## KCl (approximate, for K)
Experimental results
vacancy migration energy: 75 kJ/mol

## CoO (from tracer diffusion data combined with a defect-concentration model, for Co, 1273 to 1673 K)
Experimental results
vacancy migration energy: 147 kJ/mol